compound & method & isomer shift [mm/s] \\
\hline
BaCo0.2Zn0.2Ti0.4Fe11.2O19 (P63/mmc, polycrystal, M-type hexaferrite (magnetoplumbite), 4f2 site, alpha-Fe calibration, for Fe, 298 K) & experiment & 0.39 \\
PtO2 (relative to 195Au/Pt source, for Pt) & experiment & -0.4 \\
Sm2O3 (relative to 149Eu in EuF3 source, for Sm) & experiment & 0.04 \\
KMg3FeSi3O10(OH)2 (tetraferriphlogopite, relative to Fe foil, Fe3+ at T site, for Fe, 298 K) & experiment & 0.17 \\
Fe (against stainless steel 310(Co) source at 300 K, for Fe, 300 K) & experiment & 0.09 \\
GeI4 (129I, relative to ZnTe, for I) & experiment & 0.48 \\
CuFeS2 (chalcopyrite, relative to metallic iron, for Fe, 295 K) & experiment & 0.23 \\
Fe8(OH)16CO3 (green rust GR1, Fe(II) doublet D1, vs alpha-Fe at ambient, for Fe, 78 K) & experiment & 1.3 \\
Li (dilute 197Au impurity in the host lattice, against metallic gold, for Au) & experiment & 7.4 \\
Fe(NH4)2(SO4)2(H2O)6 (against stainless steel source at room temperature, for Fe, 298 K) & experiment & 1.4 \\
FeF2 (P42/mnm, rutile, relative to Fe metal, for Fe, 78.21 K) & experiment & 1.5 \\
Cu5FeS4 (bornite, relative to metallic iron at 300 K, for Fe, 300 K) & experiment & 0.39 \\
CsSnBr3 (perovskite, relative to BaSnO3, for Sn, 80 K) & experiment & 4 \\
NiCl2(H2O)6 (61Ni, relative to 15% Cr/Ni alloy, for Ni, 4.2 K) & experiment & 0.07 \\
CaFe3Si2O8(OH) (ilvaite, Fe3+ at A site, relative to alpha-Fe, for Fe, 295 K) & experiment & 0.57 \\
Ti0.24Fe2.76O4 (Fd-3m, spinel, relative to iron metal; B site Fe2.5+, for Fe, 298 K) & experiment & 0.62 \\
Fe0.941O (Fm-3m, NaCl structure, relative to stainless steel, for Fe, 300 K) & experiment & 1.1 \\
K2FeCl5(H2O) (relative to metallic iron, for Fe, 298 K) & experiment & 0.41 \\
CoO2 (vs alpha-Fe, 57Co-doped source, emission sign convention (opposite to absorber), for Fe, 298 K) & experiment & 0.15 \\
CuFe2O4 (tetragonal inverse spinel, relative to sodium nitroprusside, Fe3+ on B sites, for Fe) & experiment & 0.76 \\
IrO2 (191Ir 82 keV line, against 191Pt/Pt source, for Ir, 4.2 K) & experiment & -0.27 \\
YbAl2 (against TmAl2, 170Yb, for Yb, 4.2 K) & experiment & -0.063 \\
SbSBr (relative to BaSnO3 source, for Sb, 4.2 K) & experiment & -15 \\
EuS (153Eu 103-keV transition, relative to Eu2O3, for Eu, 4.2 K) & experiment & 15 \\
Fe0.804Ni0.196 (α2 martensite, relative to α-Fe at 295 K; phase in Chinga meteorite, for Fe, 295 K) & experiment & 0.021 \\
XeF2 (solid, relative to Xe, for Xe, 4.2 K) & experiment & 0.1 \\
Fe2O3 (R-3c, hematite, against metallic Fe; antiferromagnetic state, for Fe, 80 K) & experiment & 0.47 \\
(BrF2)(AuF4) (relative to Au/Pt source at 4.2 K, for Au, 4.2 K) & experiment & -0.69 \\
K4Os(CN)6 (36.2 keV line of 189Os, relative to 189Ir metal source, for Os) & experiment & 0.89 \\
Y1.5Gd1.5Fe5O12 (Ia-3d, powder, garnet, against α-Fe at room temperature; tetrahedral (d) site, for Fe, 298 K) & experiment & 0.11 \\
KFe3(SO4)2(OH)6 (powder, jarosite, relative to alpha-Fe; K-rich natural mineral, Chino mine, for Fe, 193 K) & experiment & 0.43 \\
YBa2Cu2.955Fe0.045O7 (orthorhombic, site C, relative to Fe metal at 300 K, oxygen content nominally 7, for Fe) & experiment & -0.01 \\